- Nb3Br8 (β, within metal cluster, for Nb-Nb): bond length (measured) 2.88 Å
- PBH3(NH2)3 (P21/c, for P-B): bond length (measured) 1.887 Å
- Y3Fe5O12 (Ia-3d, garnet, dodecahedral c site, shorter of two distances, for Y-O): bond length (measured) 2.37 Å
- SrO (Fm-3m, NaCl type, for Sr-O, 298 K): bond length (measured) 2.57 Å
- XeF4 (solid, for Xe-F): bond length (measured) 1.93 Å
- AuSb2 (for Au-Sb): bond length (measured) 2.76 Å
- KNiF3 (Pm-3m, perovskite, for K-F): bond length (measured) 2.83 Å
- MnAs (Mn-Mn spacing, equal to c/2, for Mn-Mn, along c): bond length (measured) 2.84 Å
- FeF2 (P42/mnm, rutile, for Fe-F): bond length (measured) 2.06 Å
- (NH4)2RhCl5(H2O) (Pnma, for Rh-O): bond length (measured) 2.09 Å
- OsAs2 (Pnnm, marcasite/loellingite type, for As-As, 298 K): bond length (measured) 2.469 Å
- CuCl2 (equatorial, for Cu-Cl): bond length (measured) 2.3 Å